Reported measurements

## Ti (mean value)
Experimental results
transverse speed of sound: 3000 m/s

## K0.8Na0.2NbO3 (orthorhombic, poled along [001]C, multidomain, polarised perpendicular to poling, gives c66E, along [100], 298 K)
Experimental results
transverse speed of sound: 4370 m/s

## SiO2 (quartz, along y)
Experimental results
transverse speed of sound: 3850 m/s

## Zn4Si2O7(OH)2(H2O) (hemimorphite, single observed shear mode, near a-c plane; along = direction cosines, along [0.936,-0.005,-0.352], 298 K)
Experimental results
transverse speed of sound: 3130 m/s